Laboratory data

| composition | shear modulus [GPa], experimental |
|---|---|
| W | 163 |
| Al (polycrystal, rolled) | 25 |
| Fe2SiO4 (Pnma, fayalite, Hashin-Shtrikman average of single-crystal moduli, 360 K) | 50 |
| Mg | 17 |
| Be (low reliability, 293 K) | 141 |
| Au (Fm-3m, fcc) | 28 |
| Cu (polycrystal, oxygen-free copper, 99.9%, typical wrought) | 44 |
| BeAl2O4 (olivine, Hill average from single-crystal constants, 298 K) | 159 |
| Nb4AlC3 (413 MAX phase, in the basal plane) | 149 |
| PbTe (Fm-3m, rock salt) | 21 |
| H2O (ice, typical value) | 3.6 |
| Nb2AlC (P63/mmc) | 117 |